Measured properties

Mn3Pt (cubic) by measurement -> Néel temperature 475 K
Tm (sinusoidal collinear to paramagnet) by measurement -> Néel temperature 58 K